Measured properties

[lab-measured] BN (F-43m, zinc blende (c-BN)): density = 3.47 g/cm³
[lab-measured] Ag (fibre or wire): density = 10.5 g/cm³
[lab-measured] PBr5 (293 K): density = 3.46 g/cm³
[lab-measured] Hg7InS6Cl5 (triclinic): density = 6.597 g/cm³
[lab-measured] Ti (hcp, 293 K): density = 4.52 g/cm³
[lab-measured] Pt0.826Rh0.174 (10% Rh, taken as weight percent): density = 20 g/cm³
[lab-measured] Ga12Sb28S60 (amorphous): density = 4.019 g/cm³
[lab-measured] CaMgSiO4 (Pnma, monticellite): density = 3.1 g/cm³
[lab-measured] PCl5 (tetragonal): density = 2.1 g/cm³
[lab-measured] Zr (given as specific gravity, 293 K): density = 6.49 g/cm³
[lab-measured] Ba8Sn4S15 (orthorhombic, calculated from X-ray cell): density = 4.403 g/cm³
[lab-measured] K14Al14Si14O56(H2O)12 (zeolite M, fully hydrated zeolite): density = 2.37 g/cm³
[lab-measured] Ca2Fe(PO4)2(H2O)4 (anapaite, 298 K): density = 2.8 g/cm³
[lab-measured] NdBa2NbO6 (Fm-3m): density = 6.534 g/cm³
[lab-measured] CaSO4(H2O)2 (alabaster): density = 2.3 g/cm³
[lab-measured] Pd85Si15 (amorphous, glass, 14.5 at% Si): density = 10.83 g/cm³
[lab-measured] CaMnFe(PO4)2(OH)(H2O)4 (Pbca, manganosegelerite, measured specific gravity): density = 2.76 g/cm³
[lab-measured] Na2In2(PO3(OH))4(H2O) (triclinic, calculated from X-ray cell): density = 3.217 g/cm³
[lab-measured] FeS2 (pyrite): density = 4.95 g/cm³
[lab-measured] Sr4Sn2Se10 (orthorhombic, calculated from X-ray cell, 200 K): density = 5.34 g/cm³
[lab-measured] Bi (298 K): density = 9.92 g/cm³
[lab-measured] N2 (solid): density = 1.027 g/cm³
[lab-measured] Np: density = 20.46 g/cm³
[lab-measured] PuZr2 (P-6m2, UZr2 type, from X-ray cell): density = 10.13 g/cm³
[lab-measured] FeCl3 (R-3, molysite, measured specific gravity): density = 2.9 g/cm³
[lab-measured] ZrSiO4 (I41/amd, zircon, high (non-metamict) zircon, 298 K): density = 4.7 g/cm³
[lab-measured] BeO (theoretical density): density = 3.02 g/cm³
[lab-measured] LuAlO3 (perovskite, Ce-doped scintillator): density = 8.34 g/cm³
[lab-measured] Ni0.674Cr0.326 (Ni-30 wt% Cr, 296 K): density = 8.1 g/cm³
[lab-measured] V3N: density = 5.987 g/cm³
[lab-measured] TiO2 (P42/mnm, rutile, given as relative density): density = 4.26 g/cm³
[lab-measured] PH4Br: density = 2.38 g/cm³